Experimental results

| compound | Debye temperature [K], lab-measured |
|---|---|
| CuGaSe2 (I-42d, chalcopyrite) | 280 |
| LiCl (Fm-3m, rock salt, Hill average of measured single-crystal constants, elastic, 300 K) | 398 |